According to lab measurements, Si (n-type, highest reported value, with PtSi) has a Schottky barrier for electrons of 0.87 eV.
According to lab measurements, GaAs ((100) face, n-type, about 100 A Te interlayer, with Au) has a Schottky barrier for electrons of 0.79 eV.
According to lab measurements, GaAs (film, (001) face, approximate, epitaxial Al on clean MBE-grown surface, with Al) has a Schottky barrier for electrons of 0.7 eV.
In the laboratory, Si (n-type, after 300 C heat treatment, with Al) shows a Schottky barrier for electrons of 0.7 eV.
According to lab measurements, Si (with WSi2) has a Schottky barrier for electrons of 0.65 eV.
In the laboratory, GaAs (n-type, highest reported value, with Co, 300 K) shows a Schottky barrier for electrons of 0.86 eV.
In the laboratory, SiO2 (amorphous, film, SiO2 electron affinity taken as 0.9 eV, with Cr) shows a Schottky barrier for electrons of 3.28 eV.
In the laboratory, Si (with Au, 300 K) shows a Schottky barrier for electrons of 0.8 eV.
In the laboratory, SiC (P63mc, 6H, n-type, annealed at 500-900 C, with CoSi2) shows a Schottky barrier for electrons of 1.05 eV.
In the laboratory, InP ((100) face, In-stabilized (4x2) surface, with Ag) shows a Schottky barrier for electrons of 0.43 eV.
In the laboratory, MoSe2 (4.5 nm thick flake, from flat-band current, assumed electron mass 0.55, with Ni) shows a Schottky barrier for electrons of 0.28 eV.
In the laboratory, Si (amorphous, film, hydrogenated a-Si:H, effective barrier after 1 h anneal at 200-250 C, with Al) shows a Schottky barrier for electrons of 0.98 eV.
In the laboratory, Si ((111) face, epitaxial Al, same for type-A and type-B, with Al) shows a Schottky barrier for electrons of 0.71 eV.
According to lab measurements, GaP (with Ti, 300 K) has a Schottky barrier for electrons of 1.12 eV.
In the laboratory, ZnO ((0001) face, remote oxygen plasma at high temperature, ideality factor 1.17, with Au) shows a Schottky barrier for electrons of 0.71 eV.
In the laboratory, CdSe (vacuum cleaved, with Au, 300 K) shows a Schottky barrier for electrons of 0.49 eV.
In the laboratory, CdS (vacuum-cleaved surface, with Cu, 298 K) shows a Schottky barrier for electrons of 0.35 eV.
According to lab measurements, AgInSe2 (effective barrier height, with Ni) has a Schottky barrier for electrons of 0.6 eV.
In the laboratory, ZrO2 (film, ALD film on (100) Si, with Au) shows a Schottky barrier for electrons of 3.5 eV.
According to lab measurements, Si (n-type, approximate, with Mg, 300 K) has a Schottky barrier for electrons of 0.4 eV.
According to lab measurements, ZnO (vacuum cleaved, with Au, 300 K) has a Schottky barrier for electrons of 0.65 eV.
According to lab measurements, TiO2 (approximate, junction annealed in air at 250 C, with Ag) has a Schottky barrier for electrons of 0.9 eV.
According to lab measurements, Al2O3 (amorphous, film, with Cu2Te3Ge) has a Schottky barrier for electrons of 3.6 eV.
According to lab measurements, InSb ((211) face, n-type, chemically etched surface, with Ag, 77 K) has a Schottky barrier for electrons of 0.076 eV.